Measured properties

composition	unit cell (experimental)
Ga (oC8)	a = 4.52 Å, b = 7.663 Å, c = 4.526 Å
Fe3C (orthorhombic cell)	a = 5.09 Å, c = 4.52 Å
CdGa2Te4 (I-4, thiogallate type, annealed at 600 C)	a = 6.08 Å
Ba7.98Ga6.21Al9.53Sn30.3 (I-43m, type-VIII clathrate, 300 K)	a = 11.641 Å
EuOBr	a = 3.908 Å, c = 7.973 Å
Cs2RbTbF7 (cubic, (NH4)3ZrF7 type)	a = 9.706 Å
La0.25Nd0.75Ni3.55Co0.75Mn0.4Al0.3	a = 5.014 Å, c = 4.025 Å
OsF5 (RhF5 type)	a = 12.59 Å, b = 9.91 Å, c = 5.53 Å
InSeI (tetragonal)	a = 18.7 Å, c = 10.15 Å
AlF3 (rhombohedral, hexagonal axes)	a = 4.914 Å
Y2GeO5 (Q2 type, monoclinic, B2/b setting, unique axis c)	a = 14.94 Å, b = 10.58 Å, c = 6.87 Å
ErOCl (P4/nmm, α, PbFCl type)	a = 3.88 Å, c = 6.58 Å
NaErSe2 (R-3m, NaFeO2 type)	a = 4.091 Å, c = 20.8 Å
Fe3O4 (powder, magnetite)	a = 8.385 Å
Mg0.6Mn1.4SiS4 (orthorhombic)	a = 12.676 Å, b = 7.43 Å, c = 5.927 Å
KAlSi2O6 (Ia-3d, leucite, isometric, high-temperature form, above about 625 C)	a = 13.4 Å